Measured properties

ZnS (n-type, with Al, 300 K) | measured | Schottky barrier for electrons 0.8 eV